Experimental results

NaCl (Fm-3m, isothermal) | measured | bulk modulus 23 GPa
Al (Fm-3m, polycrystal, fcc, 298 K) | measured | bulk modulus 74 GPa
CuCrO2 (R-3m, powder, delafossite, rhombohedral) | measured | bulk modulus 156 GPa
Fe0.96O (Fm-3m, halite) | measured | bulk modulus 154 GPa